Experimental results

## MgO (periclase, isotropic average from elastic moduli, 298 K)
Measured results
transverse speed of sound: 6.01 km/s

## SiO2 (stishovite, isotropic average from elastic moduli, 298 K)
Measured results
transverse speed of sound: 7.36 km/s

## SiO2 (amorphous, annealed glass, 298 K)
Measured results
transverse speed of sound: 3.769 km/s

## Mg0.85Fe0.15SiO3 (orthopyroxene, displacement along [100], along [011])
Measured results
transverse speed of sound: 4.815 km/s

## MgAl5.2O8.8 (Fd-3m, spinel, isotropic average from single-crystal data, 298 K)
Measured results
transverse speed of sound: 5.645 km/s

## Mg1.78Fe0.22SiO4 (Pnma, polycrystal, olivine structure, bulk density 3.34 g/cm3)
Measured results
transverse speed of sound: 5.01 km/s

## B4C (ceramic, typical polycrystalline ceramic, density 2.52 g/cm3)
Measured results
transverse speed of sound: 8.7 km/s

## FeSiO3 (ferrosilite (pyroxene))
Measured results
transverse speed of sound: 3.72 km/s